Values from experiment

Researchers measured Pb (film, at 700 nm, 293 K) and found that its extinction coefficient is 3.67.
Researchers measured AuInTe2 (I-42d, film, at 650 nm, chalcopyrite) and found that its extinction coefficient is 1.2.
When LiF (at 10000 nm) is measured, the extinction coefficient is 0.0033.
Researchers measured Si (at 248 nm) and found that its extinction coefficient is 3.6.
When Au (film, at 600 nm, evaporated mirror coating) is measured, the extinction coefficient is 2.897.
When GaAs (at 405 nm) is measured, the extinction coefficient is 2.07.
Researchers measured Cs3Sb (at 405 nm) and found that its extinction coefficient is 2.24.
When HfO2 (film, at 250 nm) is measured, the extinction coefficient is 0.016.